As measured, Hg0.7Cr0.3Sr2CuO4 (polycrystal, nominal composition) is found to have a unit cell of a = 3.845 Å, c = 8.715 Å.